Fe85Co15 (polycrystal, for Co, 1233 to 1493 K) | experimental | activation energy of diffusion 289.7 kJ/mol
Cr0.218Fe0.168Ni0.614 (polycrystal, for Fe, 1286 to 1536 K) | experimental | activation energy of diffusion 286.7 kJ/mol